SbS0.8O0.2I by measurement -> ferroelectric Curie temperature 338 K
Sr3.75Ba1.25Nb10O30 (tungsten bronze, diffuse transition, approximate) by measurement -> ferroelectric Curie temperature 330 K
KNbO3 by measurement -> ferroelectric Curie temperature 705 K
BiMnO3 (C2, monoclinically distorted perovskite, approximate) by measurement -> ferroelectric Curie temperature 770 K
BaTiO3 (perovskite, cubic to tetragonal transition) by measurement -> ferroelectric Curie temperature 393 K
Zn0.9Li0.1O (P63mc, wurtzite) by measurement -> ferroelectric Curie temperature 470 K
BaTiO3 (P4mm) by measurement -> ferroelectric Curie temperature 399 K
(NH4)2SO4 by measurement -> ferroelectric Curie temperature 223.5 K
SbSBr (vapor transport grown) by measurement -> ferroelectric Curie temperature 21 K
Ni3B7O13I (coincides with weak ferromagnetism) by measurement -> ferroelectric Curie temperature 64 K
Sr0.6Ba0.4Nb2O6 by measurement -> ferroelectric Curie temperature 351 K
BaTiO3 by measurement -> ferroelectric Curie temperature 400 K
BaTiO3 (P4mm, tetragonal perovskite, tetragonal to cubic transition) by measurement -> ferroelectric Curie temperature 393 K
Pb3Fe2MoO9 (cubic perovskite) by measurement -> ferroelectric Curie temperature 500 K
Pb0.9Ge0.1Te (rock-salt (paraelectric phase)) by measurement -> ferroelectric Curie temperature 200 K
BaTiO3 (perovskite, approximate, upper limit of tetragonal phase) by measurement -> ferroelectric Curie temperature 390 K
CuO by measurement -> ferroelectric Curie temperature 230 K
Sm2(MoO4)3 (orthorhombic) by measurement -> ferroelectric Curie temperature 463 K
Pb3MgNb2O9 by measurement -> ferroelectric Curie temperature 265 K
K0.95Li0.05Ta0.34Nb0.66O3 (cooling run) by measurement -> ferroelectric Curie temperature 496 K
SbSBr (approximate) by measurement -> ferroelectric Curie temperature 39 K
Ca10.5(VO4)7 (whitlockite-type) by measurement -> ferroelectric Curie temperature 1383 K
K0.95Li0.05Ta0.56Nb0.44O3 by measurement -> ferroelectric Curie temperature 328 K